Experimental results

[experimental] Pr7Co6Al7 (P4/mbm, for Pr-Co): bond length = 2.59 Å
[experimental] P (black phosphorus, orthorhombic, for P-P): bond length = 2.222 Å
[experimental] La0.7Ca0.15Sr0.15Mn0.95Ga0.05O3 (R-3c, polycrystal, rhombohedral perovskite, for Mn-O, 298 K): bond length = 1.952 Å
[experimental] Eu2O3 (Ia-3, Mn2O3 type, mean distance, six-coordinate metal, for Eu-O): bond length = 2.32 Å
[experimental] NaK2MnF6 (I4/mmm, four short bonds of distorted octahedron, for Mn-F): bond length = 1.86 Å
[experimental] Tm2S3 (Ia-3, θ, Mn2O3 type, for Tm-S): bond length = 2.691 Å
[experimental] Mn(HSeO4)2 (mean, O coordinated by one metal atom, not H-bonded, for Se-O): bond length = 1.619 Å
[experimental] NiSi (Pnma, MnP type, for Ni-Si): bond length = 2.3 Å
[experimental] Sn (tetrahedral structure, for Sn-Sn): bond length = 2.8 Å
[experimental] KGa2Cl7 (bridging bond in M2X7 anion, for Ga-Cl): bond length = 2.3 Å
[experimental] CaTaO2N (Pnma, powder, orthorhombic perovskite, mixed O/N site, shortest two of six bonds, for Ta-(O,N)): bond length = 2.02 Å
[experimental] BN (F-43m, zincblende, for B-N): bond length = 1.5665 Å
[experimental] CaMgSi2O6 (C2/c, diopside, Si-O(2) bond, for Si-O): bond length = 1.58 Å
[experimental] (NH4)2Cu(SO4)2(H2O)6 (Tutton salt, Cu-O(8), intermediate bond, for Cu-O, 123 K): bond length = 2.012 Å
[experimental] PbCl2 (Pnma, PbCl2 type, mean over 9-coordinate shell, for Pb-Cl): bond length = 3.14 Å
[experimental] VOSO4 (β (orthorhombic), one short bond of distorted octahedron, for V-O): bond length = 1.59 Å